Measured properties

composition, source, bond length [Å]
"BaSi2O5 (sanbornite, mean, bridging O (Si-O-Si), for Si-O)", measured, 1.66